Experimental results

In the laboratory, Mg2Al4Si5O18 (μ (β-quartz solid solution), hexagonal) shows a unit cell of a = 5.2 Å.
According to lab measurements, NaAlSi2O6(H2O) (analcite) has a unit cell of a = 13.73 Å.
In the laboratory, Bi2ZnB2O7 shows a unit cell of a = 10.82 Å, b = 11.02 Å, c = 4.89 Å.
According to lab measurements, SO3 (β (asbestos-like)) has a unit cell of a = 6.2 Å, b = 4.06 Å, c = 9.31 Å.
According to lab measurements, Ca4La6Si4P2O26 (apatite) has a unit cell of a = 9.62 Å, c = 7.07 Å.
According to lab measurements, Pb4Al2Si2O11 (hexagonal) has a unit cell of a = 8.8 Å, c = 9.5 Å.
In the laboratory, Ge (cubic) shows a unit cell of a = 5.62 Å.
In the laboratory, Ni1.70Ge (P63/mmc, Ni2In type) shows a unit cell of a = 3.92 Å, c = 5.05 Å.
In the laboratory, SnI2 shows a unit cell of a = 14.29 Å, b = 4.53 Å.
In the laboratory, BeAl2O4 (alexandrite, Cr-doped) shows a unit cell of a = 9.4 Å, b = 5.48 Å, c = 4.43 Å.
In the laboratory, PuOI (P4/nmm, PbFCl type) shows a unit cell of a = 4.03 Å, c = 9.15 Å.
In the laboratory, Li0.214Zn0.562Cr0.214F2 (P42/mnm, rutile) shows a unit cell of a = 4.67 Å, c = 3.08 Å.